Laboratory data

Experiments find that BaTiO3 (ceramic, approximate value, 298 K) has a static permittivity of 1400. Experiment gives Al2O3 (ceramic, 293 K) a static permittivity of 9.4. Experiment gives Bi1.92Zn0.72Nb1.36O7 (ceramic, microwave frequency) a static permittivity of 75. Experiment gives SiO2 (quartz, along c) a static permittivity of 4.63. Experiments find that Pb0.75Ca0.25Na0.25Nb0.75O3 (ceramic, microwave frequency) has a static permittivity of 79. Experiment gives ZnS (film, evaporated film, at 1 kHz, 298 K) a static permittivity of 8.5. Experiments find that NaNO2 (orthorhombic, small-signal, along c, 298 K) has a static permittivity of 5. Experiments find that Ba0.6Sr0.4TiO3 (ceramic, at 1 MHz, sol-gel powder pellet sintered at 1200 C for 0.5 h, 298 K) has a static permittivity of 1175. Experiments find that AlN (ceramic, at MHz frequency) has a static permittivity of 8.9. Experiment gives CsH3(SeO3)2 (tensor component 22, at 100 kHz, 273 K) a static permittivity of 63. Experiments find that KNbO3 (orthorhombic mm2, unclamped, along x1) has a static permittivity of 160. Experiments find that LiNbO3 (film, sputtered, (006) textured, on Pt/Si) has a static permittivity of 30. Experiment gives Bi1.5ZnTa1.5O7 (Fd-3m, ceramic, cubic pyrochlore, microwave, at 5.2 GHz) a static permittivity of 64. Experiments find that NaNO2 (orthorhombic, eps22, constant stress, along Y) has a static permittivity of 5.5. Experiment gives BaTiO3 (tetragonal, constant stress, engineered neutral domains, domain size 22 um, along [111], 298 K) a static permittivity of 2008. Experiments find that AlN (ceramic, purity >99.5%, 1 MHz and below) has a static permittivity of 8.9. Experiment gives KTaO3 (perovskite, 298 K) a static permittivity of 242. Experiment gives S (at 1 kHz, along a, 298 K) a static permittivity of 3.75. Experiment gives CaMoO4 (ceramic, hot pressed, microwave frequency) a static permittivity of 11.7. Experiment gives GaAs (unclamped) a static permittivity of 12.5. Experiments find that BaZr0.20Ti0.80O3 (film, perovskite, at 100 kHz, zero field, polycrystalline film on Pt/Ti/SiO2/Si, 293 K) has a static permittivity of 641. Experiments find that AlN (film, crystalline ALD film on 4H-SiC, Al/N = 1.2 by XPS) has a static permittivity of 8.3. Experiments find that ZnO (hexagonal, along c) has a static permittivity of 9. Experiments find that BaF2 (at 500 Hz to 100 GHz, 292 K) has a static permittivity of 7.32.